Experiment gives NaCl (heavily Ca-doped, mainly vacancy-pair diffusion, single-exponential fit, for Cl) an activation energy of diffusion of 2.4 eV.
Experiment gives Ni3Al (Pm-3m, L1_2, for Ni) an activation energy of diffusion of 3 eV.
Experiment gives Si (intrinsic, substitutional dopant, for B) an activation energy of diffusion of 3.7 eV.
Experiment gives Pd (self-diffusion, for Pd) an activation energy of diffusion of 2.758 eV.
Experiment gives Fe (α, bcc, for N) an activation energy of diffusion of 0.8 eV.
Experiments find that Si (self-diffusion, intrinsic, for Si, 1383 to 1573 K) has an activation energy of diffusion of 5.13 eV.
Experiments find that CaF2 (Fm-3m, fluorite, for F) has an activation energy of diffusion of 2 eV.
Experiment gives Si3N4 (polycrystal, for N) an activation energy of diffusion of 4.9 eV.
Experiment gives Si (interstitial diffusion, for S, 1323 to 1643 K) an activation energy of diffusion of 2.2 eV.
Experiments find that Ag (for Al, 873 to 1223 K) has an activation energy of diffusion of 1.65 eV.
Experiment gives Mg2SiO4 (for O, 1523 to 1723 K) an activation energy of diffusion of 3.13 eV.
Experiments find that AlSb (F-43m, zincblende, for Al) has an activation energy of diffusion of 1.88 eV.
Experiments find that GaAs (high concentration, SiO2 cap, for Si) has an activation energy of diffusion of 2.5 eV.
Experiments find that Co (for Co, 1323 to 1523 K) has an activation energy of diffusion of 2.6842 eV.
Experiment gives ZnO (interstitial zinc, for Zn, 463 to 623 K) an activation energy of diffusion of 0.55 eV.
Experiments find that Cu (lattice diffusion, for Cu) has an activation energy of diffusion of 2.1 eV.
Experiment gives RbF (low neutron dose, for Kr, 571 to 1000 K) an activation energy of diffusion of 1.38 eV.
Experiment gives Si (for As) an activation energy of diffusion of 3.58 eV.
Experiment gives Si (intrinsic diffusion, for B) an activation energy of diffusion of 3.5 eV.
Experiments find that Al2O3 (R-3c, α, self-diffusion, attributed to extrinsic control by Si impurity, for O) has an activation energy of diffusion of 8.15 eV.
Experiments find that CsF (polycrystal, for Cs, 753 to 913 K) has an activation energy of diffusion of 1.67 eV.
Experiments find that Th (α, composition-average chemical diffusion, for N, 1118 to 1763 K) has an activation energy of diffusion of 0.9757 eV.
Experiments find that CdO (small crystals and pressed pellets, for O, 903 to 1128 K) has an activation energy of diffusion of 4 eV.
Experiments find that Pt (Fm-3m, fcc, self-diffusion, for Pt) has an activation energy of diffusion of 2.96 eV.